Experimental results

In the laboratory, Ca (atomisation enthalpy at 25 C, 298 K) shows a cohesive energy of 177.8 kJ/mol.
In the laboratory, K (atomization enthalpy at 298 K, not 0 K, 298 K) shows a cohesive energy of 89 kJ/mol.